Ti0.929V0.071 (α, 2p3/2, oxide layer removed, for Ti) | experimental | core-level binding energy 454 eV
KNO3 (1s, C 1s = 285.0 eV reference, for O) | experimental | core-level binding energy 533 eV
Ti (3p, average of unresolved doublet, for Ti) | experimental | core-level binding energy 34 eV
Tb (4p1/2, for Tb) | experimental | core-level binding energy 322 eV